Reported measurements

## As (R-3m, α, 300 K)
Lab-measured results
thermal conductivity: 50 W/(m K)

## Cu (150 K)
Lab-measured results
thermal conductivity: 429 W/(m K)

## Al2O3 (ceramic, α, sintered, near theoretical density)
Lab-measured results
thermal conductivity: 35.6 W/(m K)

## B4C (rhombohedral)
Lab-measured results
thermal conductivity: 26 W/(m K)

## TiC
Lab-measured results
thermal conductivity: 16.7 W/(m K)

## Er (polycrystal, 600 K)
Lab-measured results
thermal conductivity: 14 W/(m K)

## Bi2Te3 (n-type, total, 298 K)
Lab-measured results
thermal conductivity: 1.27 W/(m K)

## Cs8Cd4Sn42 (Pm-3n, clathrate-I, 298 K)
Lab-measured results
thermal conductivity: 1 W/(m K)

## Fe (pure, 293 K)
Lab-measured results
thermal conductivity: 80 W/(m K)

## W (interpolated between 273 and 373 K, 300 K)
Lab-measured results
thermal conductivity: 171 W/(m K)

## Al (fcc, 298 K)
Lab-measured results
thermal conductivity: 237 W/(m K)

## SiC (ceramic, highest value measured on ceramics, 298 K)
Lab-measured results
thermal conductivity: 270 W/(m K)

## Al6Si2O13 (ceramic, mullite, 293 K)
Lab-measured results
thermal conductivity: 4.2 W/(m K)

## SiO2 (α-quartz, along c, 400 K)
Lab-measured results
thermal conductivity: 8 W/(m K)

## SiO2 (amorphous, vitreous silica, approximate value, 373 K)
Lab-measured results
thermal conductivity: 1.5 W/(m K)

## La2Zr2O7 (ceramic, 1373 K)
Lab-measured results
thermal conductivity: 1.29 W/(m K)

## ZrBe13 (polycrystal, 922 K)
Lab-measured results
thermal conductivity: 40 W/(m K)

## MgO (Fm-3m, periclase, 373 K)
Lab-measured results
thermal conductivity: 34.3 W/(m K)

## SiC (hexagonal)
Lab-measured results
thermal conductivity: 100 W/(m K)

## BAs (F-43m, sphalerite, ultra-pure samples, approximate value, 298 K)
Lab-measured results
thermal conductivity: 1300 W/(m K)

## Cu (373 K)
Lab-measured results
thermal conductivity: 381 W/(m K)

## W (373 K)
Lab-measured results
thermal conductivity: 151 W/(m K)

## Pb (99.73% purity, 298 K)
Lab-measured results
thermal conductivity: 34.7 W/(m K)

## Pt (pure, 773.15 K)
Lab-measured results
thermal conductivity: 79.084 W/(m K)